Experimental results

composition, source, bond length [Å]
GeTe (for Ge-Te), lab-measured, 2.85
"LiMnF4 (medium equatorial bond, for Mn-F)", lab-measured, 1.868